| Material | Band-gap energy (eV) |
|---|---|
| Ba5Ta4O15 | 3.9 |
| Ba4Ge3S9Cl2 | 2.91 |